composition & method & defect level below the conduction band [eV] \\
\hline
SiC (P63mc, 1.6e+17 carriers per cm³, 4H, donor, compensated n-type, for N) & experiment & 0.04 \\
Si (float zone, for dislocation) & experiment & 0.38 \\
Si (donor, bond-centred interstitial H, approximate, for H) & experiment & 0.18 \\
Ge (second acceptor level (2-/-) of E centre, free energy of ionisation, for P-vacancy pair, 220 K) & experiment & 0.19 \\
Ga0.51In0.49P (film, electron trap, for P vacancy) & experiment & 0.28 \\
Si (acceptor, optical threshold for electron photoionisation, for Au, 80 K) & experiment & 0.51 \\
C (diamond, donor, substitutional, reconstructed with one C neighbour, for N) & experiment & 1.7 \\
ZnO (wurtzite, donor, for Zn interstitial) & experiment & 0.05 \\
Si (for AgHx complex) & experiment & 0.45 \\
SiC (15R, donor, activation energy, for N) & experiment & 0.047 \\
NaCl (2+ ground state, optical photoionization threshold, approximate, for Eu, 298 K) & experiment & 4.8 \\
Ge (double donor, 0/+ transition, substitutional, for Te) & experiment & 0.1 \\